Experimental results

compound, source, density [g/cm³]
"NiSO4(H2O)6 (C2/c, β, monoclinic)", measured, 2.036
FeSiF6(H2O)6 (298 K), measured, 1.961
Cu (initial density of shock-test sample), measured, 8.93
"FeS2 (Pa-3, pyrite)", measured, 4.93
"GeV4S8 (orthorhombic, X-ray density, 4 K)", measured, 3.953
"Na2BeF4 (Pnma, orthorhombic S1_2)", measured, 2.475
"Fe75P15C10 (amorphous, 298 K)", measured, 6.95
Ca3Fe2Si3O12 (andradite garnet), measured, 3.84
UB12, measured, 5.86
"ClF3 (solid, 153 K)", measured, 2.53
NaCl (initial density of shock-compression sample), measured, 2.15
"Ba2TiSi2O8 (P4bm, fresnoite, calculated from X-ray cell)", measured, 4.45